Values from experiment

W (approximate value, 273 K) | lab-measured | resistivity 5 μΩ cm
Ag (heading says room temperature, text says near 0 C) | lab-measured | resistivity 1.49 μΩ cm
Fe0.51Co0.49 (50% Co, taken as weight percent) | lab-measured | resistivity 7 μΩ cm
Mg (polycrystal, random orientation) | lab-measured | resistivity 4.4 μΩ cm
Cr (400 K) | lab-measured | resistivity 15.8 μΩ cm
Au0.99Zn0.01 (disordered solid solution) | lab-measured | resistivity 2.97 μΩ cm
Cu0.905Pd0.095 (polycrystal, 293 K) | lab-measured | resistivity 9.61 μΩ cm
Eu (Im-3m, bcc, 298 K) | lab-measured | resistivity 90 μΩ cm
Fe60Ni18Mo4B17Si (amorphous, melt-spun ribbon) | lab-measured | resistivity 147 μΩ cm
Fe0.56Ni0.44 (45% Ni by weight) | lab-measured | resistivity 45 μΩ cm
Cu (polycrystal, electrodeposited, acid sulfate bath without additives, coarse columnar) | lab-measured | resistivity 1.72 μΩ cm
Cu (standard copper (IACS)) | lab-measured | resistivity 1.7241 μΩ cm
C (polycrystal, graphite, conductivity, pyrolytic graphite with aligned c axes, in the basal plane, 77.5 K) | lab-measured | resistivity 25.8 μΩ cm
TaGeSi (77 K) | lab-measured | resistivity 33 μΩ cm
Cu0.80Ni0.20 (293 K) | lab-measured | resistivity 26.6 μΩ cm
Zr (hexagonal, 293 K) | lab-measured | resistivity 42.4 μΩ cm
Eu (Im-3m, A2 (bcc), 298 K) | lab-measured | resistivity 81.3 μΩ cm
VSi2 (bulk material, depends strongly on preparation) | lab-measured | resistivity 66.5 μΩ cm
Cu (99.99% Cu, 293 K) | lab-measured | resistivity 1.71 μΩ cm
TiGe (298 K) | lab-measured | resistivity 152.2 μΩ cm
Al (film, chip interconnect film, typical value) | lab-measured | resistivity 3 μΩ cm
Nb2AsC (211 MAX phase, 300 K) | lab-measured | resistivity 130 μΩ cm
PtSi (film, thin film formed by beam-annealing metal on silicon) | lab-measured | resistivity 28 μΩ cm
VC (293 K) | lab-measured | resistivity 60 μΩ cm
Lu (at standard temperature, along c) | lab-measured | resistivity 34 μΩ cm
TiC (face-centred cubic) | lab-measured | resistivity 68.2 μΩ cm
Ni (Fm-3m, film, fcc, electrodeposited, Watts bath pH 3.0 at 55 C, columnar grains) | lab-measured | resistivity 7.76 μΩ cm
Au (given as conductivity, 298 K) | lab-measured | resistivity 2.44 μΩ cm
Y (273 K) | lab-measured | resistivity 53.7 μΩ cm
W (along [100], 373.15 K) | lab-measured | resistivity 7.35 μΩ cm
MoAl2 (293 K) | lab-measured | resistivity 241 μΩ cm
TiSi2 (Cmcm, C49) | lab-measured | resistivity 123 μΩ cm